Measured properties

composition & method & optical gap [eV] \\
\hline
CdS & experiment & 2.58 \\
CdO (film, 2 M% Ag-doped, SILAR-grown) & experiment & 2.27 \\
Ga2O3 (film, approximate value) & experiment & 4.9 \\
GaP (edge taken at absorption coefficient 10 cm-1, optical absorption edge, 300 K) & experiment & 2.24 \\
TiO2 (I41/amd, powder, anatase, Fe-doped, Fe/Ti molar ratio 0.05, UV-vis diffuse reflectance) & experiment & 3.04 \\
CrSi2 (film, rapid thermal processed at 1050 °C, optical measurements, 298 K) & experiment & 0.35 \\
NaNbO3 (Pmc21, powder, orthorhombic, diffuse reflectance Tauc plot) & experiment & 3.52 \\
As (amorphous, bulk glass, approximate) & experiment & 1.3 \\